## IrSi (MnP type, low-temperature form)
Lab-measured results
unit cell: a = 5.558 Å, b = 3.211 Å, c = 6.273 Å

## Ca8Y2Si2P4O24(OH)2 (apatite)
Lab-measured results
unit cell: a = 9.41 Å, c = 6.87 Å

## SrGa2Ge2O8 (powder, paracelsian type)
Lab-measured results
unit cell: a = 8.587 Å, b = 9.637 Å, c = 9.217 Å

## VB165 (R-3m, β-rhombohedral boron type)
Lab-measured results
unit cell: a = 10.949 Å, c = 23.84 Å

## KAlSi3O8 (sanidine, Al/Si disordered)
Lab-measured results
unit cell: a = 8.6 Å, b = 13.03 Å, c = 7.18 Å

## Cu2MnGeSe4 (orthorhombic)
Lab-measured results
unit cell: a = 7.977 Å

## Sb2AsS2 (pääkkönenite)
Lab-measured results
unit cell: b = 3.975 Å

## La(Mg0.5Ti0.5)O3 (Pm-3m, perovskite)
Lab-measured results
unit cell: a = 3.932 Å

## NpO2 (Fm-3m, fluorite)
Lab-measured results
unit cell: a = 5.436 Å

## Mn3N2 (I4/mmm)
Lab-measured results
unit cell: a = 2.974 Å, c = 12.126 Å

## CuInGeSe4 (tetragonal)
Lab-measured results
unit cell: c = 11.167 Å

## Ga (orthorhombic A11, 293 K)
Lab-measured results
unit cell: b = 4.52 Å, c = 7.66 Å